Measured properties

Experiment gives NiTi (austenite, typical value for wire) a density of 6.5 g/cm³.
Experiments find that Ti3O5 (298 K) has a density of 4.2 g/cm³.
Experiment gives CaB3O3(OH)5(H2O)4 (P21/m, inyoite) a density of 1.9 g/cm³.
Experiments find that TiCl3 (R-3, α) has a density of 2.7 g/cm³.
Experiments find that WO2 (monoclinic, X-ray density) has a density of 11 g/cm³.
Experiment gives PuRu (Pm-3m, CsCl type, from X-ray cell) a density of 15 g/cm³.
Experiment gives Ag (200 K) a density of 11 g/cm³.
Experiments find that Mn (complex bcc, 293 K) has a density of 7.4 g/cm³.
Experiment gives NaMnCl3 (R-3, ilmenite type, 293 K) a density of 2.6 g/cm³.
Experiment gives Rb2SeCl6 (Fm-3m, cubic I1_1) a density of 3.1 g/cm³.
Experiments find that LaN (cubic, 298 K) has a density of 6.7 g/cm³.
Experiments find that Ca3SiO5 (alite) has a density of 3.2 g/cm³.